Measured properties

| formula | work function [eV], measured |
|---|---|
| Re (hcp, Richardson constant 0.52 MA/m2K2) | 4.8 |
| CsPbIBr2 (film, α, undoped, spin-coated film) | 4.59 |
| TiO2 (P42/mnm, rutile, reduced (n-type), approximate value) | 4.6 |
| Mg (in vacuum) | 3.7 |
| Rb (average of many determinations) | 2.16 |
| Tb (P63/mmc, hcp) | 3.09 |
| Pd (given as minus the chemical potential of the bulk metal) | 5.12 |
| Ti (α, close-packed hexagonal) | 4.17 |
| ThO2 (apparent, from Richardson plot) | 2.67 |
| Fe | 4.48 |
| Ta (Richardson plot, A = 60.2 A/cm2/K2) | 4.07 |
| GaAs (heavily p-doped, vacuum-cleaved surface) | 4.7 |
| LaB6 (polycrystal, approximate value) | 2.4 |
| Al (Fm-3m, (111) face, fcc) | 4.24 |
| W (Im-3m, bcc) | 4.53 |
| CdTe (p-type, approximate) | 5.5 |
| Ag (average of literature values) | 4.46 |
| Zr0.9U0.1C (Richardson plot value with fitted A, 1750 K) | 3.94 |
| W | 4.46 |
| Cs (photoelectric, photocathode table) | 1.9 |
| Li | 2.91 |
| Al (typical, very clean surface) | 4.3 |
| GaN ((0001) face, n-type, some C and O residue, 298 K) | 3.6 |
| Cu | 4.84 |